Au (polycrystal, 573 K) by measurement -> Young's modulus 71.59 GPa
Ti0.7163Cr0.2837 (Im-3m, polycrystal, β (bcc), VRH average of measured single-crystal constants, brine quenched, 298 K) by measurement -> Young's modulus 109.8 GPa
Fe (Im-3m, bcc) by measurement -> Young's modulus 224 GPa
C (Fd-3m, polycrystal, diamond, 298 K) by measurement -> Young's modulus 1140 GPa